Measured properties

When Au0.80Fe0.20 is measured, the Curie temperature is 210 K.
When NdFe11TiN1.5 is measured, the Curie temperature is 729 K.
Researchers measured CoPt3 (Pm-3m, Cu3Au type, ordered state, approximate) and found that its Curie temperature is 290 K.
Researchers measured NiFe2O4 (ferrimagnetic) and found that its Curie temperature is 860 K.
Researchers measured YFe11Ti (I4/mmm, ThMn12 type) and found that its Curie temperature is 524 K.
Researchers measured Y3Fe5O12 (garnet) and found that its Curie temperature is 560 K.
When Fe79Pd1B20 (amorphous) is measured, the Curie temperature is 673 K.
When Na5V3F14 (chiolite type) is measured, the Curie temperature is 21 K.
Researchers measured Fe3Al (Fm-3m, DO3, ordered, approximate) and found that its Curie temperature is 750 K.
When Cr2Ge2Te6 (bulk) is measured, the Curie temperature is 68 K.
Researchers measured Pt0.99Co0.01 (approximate) and found that its Curie temperature is 8 K.
Researchers measured TbMn2Si2 (low-temperature ferromagnetic phase; antiferromagnetic above this) and found that its Curie temperature is 65 K.
When Y3Fe4.67Al0.33O12 (Ia-3d, polycrystal, garnet) is measured, the Curie temperature is 500 K.
Researchers measured La0.80Ag0.20MnO3 (perovskite) and found that its Curie temperature is 278 K.
Researchers measured Gd0.70Er0.30NiAl (upper of several magnetic transitions) and found that its Curie temperature is 47 K.
When UNiSi2 (Cmcm, CeNiSi2 type) is measured, the Curie temperature is 95 K.
Researchers measured NpOs2 and found that its Curie temperature is 7.5 K.
When Ho (ferromagnetic spiral (conical) to helical transition) is measured, the Curie temperature is 20 K.
When Fe3Si (Fm-3m, DO3) is measured, the Curie temperature is 840 K.
Researchers measured Gd3Fe5O12 (Ia-3d, garnet) and found that its Curie temperature is 562 K.
Researchers measured PtMnSb and found that its Curie temperature is 575 K.
Researchers measured Li0.5Fe2.5O4 and found that its Curie temperature is 911 K.
When La0.7Ca0.3MnO3 is measured, the Curie temperature is 220 K.
Researchers measured Y2Co17 and found that its Curie temperature is 1180 K.